Measurements on Nd2Zr2O7 (298 K) yield a heat capacity of 223.39 J/(mol K).

By experiment, one obtains for V2C (α, 298.15 K) a heat capacity of 55.9 J/(mol K).

By experiment, one obtains for Al a heat capacity of 25.9 J/(mol K).

By experiment, one obtains for MoO3 (327 K) a heat capacity of 80.8 J/(mol K).

Measurements on KF (fcc, 298 K) yield a heat capacity of 49 J/(mol K).

By experiment, one obtains for Pb (298 K) a heat capacity of 26.81 J/(mol K).

Measurements on Ni (mean over range, 273 to 373 K) yield a heat capacity of 26.5 J/(mol K).

Measurements on S (native sulphur) yield a heat capacity of 22.8 J/(mol K).

Measurements on Ni (historical 1819 measurement) yield a heat capacity of 25.42 J/(mol K).

Measurements on Pb3O4 (P42/mbc, minium, 298.15 K) yield a heat capacity of 154.9 J/(mol K).

Measurements on Pb (294 K) yield a heat capacity of 25.1 J/(mol K).

Measurements on U4O9 (297 K) yield a heat capacity of 298 J/(mol K).